Experiment gives Ir (at 1600 nm) a reflectance of 93 %.
Experiment gives Ag (red light, exact wavelength not stated; polished surface) a reflectance of 93.5 %.
Experiment gives Al (film, at 650 nm, freshly evaporated mirror coating, 293 K) a reflectance of 90.5 %.
Experiment gives Zr (at 2000 nm, polished surface) a reflectance of 72 %.
Experiments find that FeAsS (at 600 nm, arsenopyrite, minimum) has a reflectance of 51 %.
Experiments find that CuBiS2 (at 470 nm, emplectite, upper value of bireflectant pair, read from dispersion curve) has a reflectance of 39.6 %.
Experiments find that CuAu (P4/mmm, at 589 nm, tetraauricupride) has a reflectance of 76.6 %.
Experiments find that Cr1.5Fe0.2 (Pm-3m, at 440 nm, ferchromide) has a reflectance of 55.2 %.
Experiment gives Al (at 2000 nm, fcc, 99.5% purity) a reflectance of 97 %.
Experiments find that Au (at 1000 nm, fcc) has a reflectance of 98.1 %.
Experiments find that UO2 (at 647 nm, 2500 K) has a reflectance of 16 %.
Experiments find that NiAs2 (Pnnm, polycrystal, at 625 nm, rammelsbergite, mean, unpolarised, in air) has a reflectance of 57.2 %.